According to lab measurements, Ti4Ni4Si7 (I4/mmm, Co4Zr4Ge7 type) has a unit cell of a = 12.575 Å, c = 4.945 Å.
According to lab measurements, Pb5Sb8S17 (plagionite) has a unit cell of a = 13.45 Å, b = 11.81 Å, c = 19.94 Å.
According to lab measurements, Ni2PSn (T5, Ni2PSn type) has a unit cell of c = 5.089 Å.
According to lab measurements, Tb2O2SO4 (powder, orthorhombic) has a unit cell of c = 12.88 Å.
According to lab measurements, RbBr (cF8) has a unit cell of a = 6.88 Å.
According to lab measurements, Li2O (Fm-3m, fluorite) has a unit cell of a = 4.613 Å.
According to lab measurements, Cu5FeS4 (high bornite (cubic), high-temperature form) has a unit cell of a = 5.5 Å.
According to lab measurements, Mg6(OH)8Si4O10 (chrysotile) has a unit cell of a = 5.34 Å, b = 9.25 Å, c = 14.65 Å.
In the laboratory, Ca(NH2)2 (monoclinic) shows a unit cell of a = 7.257 Å, b = 7.243 Å, c = 6.3 Å.
According to lab measurements, Hf2Al3 (Zr2Al3 type) has a unit cell of a = 9.523 Å, b = 13.763 Å, c = 5.522 Å.
According to lab measurements, Ag0.9Pt0.1 (Fm-3m, fcc (A1)) has a unit cell of a = 4.058 Å.
In the laboratory, As2S3 (orpiment (D5f)) shows a unit cell of a = 11.46 Å, b = 9.56 Å.